formula & method & unit cell \\
\hline
PbGa2S4 (orthorhombic) & experiment & b = 20.51 Å \\